Values from experiment

| formula | magnetic order, measured |
|---|---|
| YFe0.5Cr0.5O3 (polycrystal, orthorhombic perovskite, canted, weak ferromagnetic moment) | antiferromagnetic |
| MnO2 (MnF2 type, helical, incommensurate pitch) | antiferromagnetic |
| K0.8Fe1.6Se2 (block order with iron vacancy order) | antiferromagnetic |
| AgF2 | antiferromagnetic |
| ErAl3 (R-3m, α) | antiferromagnetic |
| ErCrO3 (without illumination, 4.2 K) | antiferromagnetic |
| CaFe3O5 (Cmcm) | antiferromagnetic |
| Fe38Ni42Cr20 (fcc) | ferromagnetic |
| SmH2 (Fm-3m, fluorite type) | antiferromagnetic |
| DySb (type-II, zero field) | antiferromagnetic |
| Cu2MnSb | antiferromagnetic |
| Fe0.65Ni0.35 (fcc, Invar, 36% Ni taken as wt%) | ferromagnetic |
| UAs (Fm-3m, NaCl type, type AFM-IA) | antiferromagnetic |
| SrFe2As2 (spin-density wave, orthorhombic below the transition) | antiferromagnetic |
| Mn3C | antiferromagnetic |
| TiCr2Se4 (4.2 K) | ferromagnetic |
| Ca2FeAlO5 | antiferromagnetic |
| Ho3Al5O12 (garnet) | antiferromagnetic |
| Mn5Si3 (P63/mcm, D8_8, noncollinear below 64 K) | antiferromagnetic |
| La2CuO4 (undoped parent compound, Mott insulator) | antiferromagnetic |
| Mn0.6Ga0.4 (η, CuAu-type face-centered tetragonal) | ferrimagnetic |
| CeRh2Si2 (ThCr2Si2 type) | antiferromagnetic |
| SrFeO3 (perovskite) | antiferromagnetic |
| Tm (4.2 K) | ferrimagnetic |
| YCrO3 (Pnma, canted) | antiferromagnetic |
| Ce (P63/mmc, β (dhcp)) | antiferromagnetic |
| Tb (hcp) | ferromagnetic |
| CaFeSi2O6 (hedenbergite, pyroxene) | antiferromagnetic |
| ZrZn2 (Laves phase) | ferromagnetic |
| Fe2O3 (maghemite (γ, inverse spinel)) | ferrimagnetic |
| La2CuO4 (layered perovskite, canted, plane moments cancel in zero field) | antiferromagnetic |
| UNi0.75Fe0.25Al (P-62m, ZrNiAl type, weak ferromagnetism) | ferromagnetic |